LaNiC2 is a metal ($E_g$ = 0 eV).

YNiBC is a metal ($E_g$ = 0 eV).